Experimental results

- OsO2 (rutile type, the four equal bonds of the octahedron, for Os-O): bond length (measured) 2.006 Å